Experimental results

| formula | density [g/cm³], measured |
|---|---|
| CuS (covellite, given as specific gravity) | 4.6 |
| CeB4 | 5.74 |
| C60 (fcc fullerite, pristine, unpolymerized) | 1.68 |
| Fe(ReO4)3(H2O)4 | 4.13 |
| TlPbAs3S6 (edenharterite, calculated from X-ray cell) | 5.13 |
| Pb2Br2CO3 (synthetic tetragonal crystals, specific gravity, 288 K) | 6.55 |
| CaThNb2O8 (C2/c, powder, monoclinic) | 6.18 |
| Cr | 7.148 |
| U (Cmcm, polycrystal, α) | 18.94 |
| Al(PO3)3 (tetragonal, 298 K) | 2.779 |
| BaAl2Si6O16(H2O)5 (P21/m, Ba analog of brewsterite, from X-ray cell) | 2.52 |
| TlPbAs2SbS6 (jentschite, monoclinic, calculated from X-ray cell) | 5.24 |
| CaTiO3 | 4.05 |
| Ba8SiFeUS14 (monoclinic, calculated from X-ray cell, 100 K) | 4.479 |
| Al2O3 (hexagonal, 298 K) | 3.99 |
| Cu2S (high-chalcocite (II), hexagonal, 425 K) | 5.786 |